composition, source, linear thermal expansion coefficient [10⁻⁶/K]
Ti, measured, 8.64
"Be (P63/mmc, hcp, 293 to 473 K)", measured, 13.3